According to lab measurements, LiNb3O8 (powder) has a unit cell of a = 15.262 Å, b = 5.033 Å, c = 7.457 Å.
According to lab measurements, HfB2 (hexagonal) has a unit cell of a = 3.142 Å, c = 3.476 Å.
In the laboratory, CuLaS2 (monoclinic, unique axis c) shows a unit cell of c = 7.325 Å.
In the laboratory, FeOOH (high-pressure (HP), InOOH type) shows a unit cell of a = 4.937 Å, b = 4.432 Å, c = 2.994 Å.
In the laboratory, Ti9O17 (β, triclinic, primitive cell, 298 K) shows a unit cell of a = 5.527 Å, b = 7.141 Å, c = 22.279 Å.
In the laboratory, Y0.4Ba0.6CuO2.22 (orthorhombic defect perovskite) shows a unit cell of a = 3.818 Å, b = 3.888 Å, c = 11.667 Å.
According to lab measurements, ZnSO4(H2O)7 (goslarite) has a unit cell of a = 11.87 Å, b = 12.02 Å, c = 6.84 Å.
According to lab measurements, Na3P3O9 (Pmcn setting) has a unit cell of a = 7.928 Å, b = 13.214 Å, c = 7.708 Å.
In the laboratory, AlB2 (P6/mmm, AlB2 type, hP3) shows a unit cell of a = 3.006 Å, c = 3.252 Å.
In the laboratory, KNH2 (P4/nmm, tetragonal) shows a unit cell of a = 4.285 Å, c = 6.183 Å.
According to lab measurements, Pb8Al4(Si8O20)(SO4)2(CO3)4(OH)8 (kegelite, monoclinic) has a unit cell of a = 21.04 Å, b = 15.55 Å, c = 8.986 Å.
In the laboratory, W2C (P63/mmc, Fe2N type) shows a unit cell of a = 2.998 Å, c = 4.722 Å.
According to lab measurements, KCr(SO4)2 (H3_2 type) has a unit cell of a = 4.75 Å, c = 8.05 Å.
In the laboratory, Pb2Al2O5 (cubic) shows a unit cell of a = 13.24 Å.
According to lab measurements, Ni3S2 (R32, heazlewoodite) has a unit cell of a = 5.73 Å, c = 7.125 Å.
In the laboratory, AgAlP2Se6 (monoclinic, cell setting with c = 702.8 pm) shows a unit cell of a = 6.348 Å, b = 10.989 Å.